Measured properties

Researchers measured CaWO4 (tetragonal, Hill average of single-crystal elastic constants, 293 K) and found that its Grüneisen parameter is 1.248.

Researchers measured SrF2 (high-temperature value) and found that its Grüneisen parameter is 1.65.

When ZnF2 is measured, the Grüneisen parameter is 0.97.

When TiO2 (P42/mnm, rutile, 298 K) is measured, the Grüneisen parameter is 1.3.

When NaCl (from measured bulk modulus, expansion and heat capacity, 766 K) is measured, the Grüneisen parameter is 1.652.

Researchers measured CaF2 (high-temperature limit) and found that its Grüneisen parameter is 1.95.

When SrO (298 K) is measured, the Grüneisen parameter is 1.52.

Researchers measured Cu (close-packed) and found that its Grüneisen parameter is 2.

When Ag is measured, the Grüneisen parameter is 2.36.

Researchers measured Ag (from thermal expansion, compressibility and heat capacity) and found that its Grüneisen parameter is 2.18.

Researchers measured MgO (periclase, 298 K) and found that its Grüneisen parameter is 1.54.

When Cu is measured, the Grüneisen parameter is 2.02.

Researchers measured Ta (heat capacity taken from Debye model, 298 K) and found that its Grüneisen parameter is 1.66.

When Ni (Fm-3m, fcc) is measured, the Grüneisen parameter is 2.11.

When Li (heat capacity taken from Debye model, 298 K) is measured, the Grüneisen parameter is 1.06.

Researchers measured Cu (from measured expansion, compressibility, heat capacity, 298 K) and found that its Grüneisen parameter is 1.96.

When KI (Fm-3m, NaCl structure, thermodynamic, low temperature) is measured, the Grüneisen parameter is 0.28.

When Mg2SiO4 (Pnma, forsterite, 300 K) is measured, the Grüneisen parameter is 1.28.

Researchers measured SrMoO4 (Hill average from single-crystal elastic constants) and found that its Grüneisen parameter is 1.034.

Researchers measured MgO (1800 K) and found that its Grüneisen parameter is 1.5.

When NaF (Fm-3m, NaCl structure, high-temperature limit) is measured, the Grüneisen parameter is 1.5.

When RbI (300 K) is measured, the Grüneisen parameter is 1.51.

Researchers measured KI (Fm-3m, rock salt, 300 K) and found that its Grüneisen parameter is 1.378.

When SiO2 (quartz, 298 K) is measured, the Grüneisen parameter is 0.675.

When Au is measured, the Grüneisen parameter is 3.05.

Researchers measured NaF (Fm-3m, rock salt, from expansion, bulk modulus, heat capacity, 295 K) and found that its Grüneisen parameter is 1.499.

Researchers measured Ca3Al2(SiO4)3 (grossular garnet, 300 K) and found that its Grüneisen parameter is 1.22.

When Mg2SiO4 (973 K) is measured, the Grüneisen parameter is 1.206.

When In (at normal volume (V/V0 = 1)) is measured, the Grüneisen parameter is 2.24.

When Si3N4 is measured, the Grüneisen parameter is 0.6.

Researchers measured Pt (from cV/beta extrapolated to 0 K) and found that its Grüneisen parameter is 2.68.

When K is measured, the Grüneisen parameter is 1.23.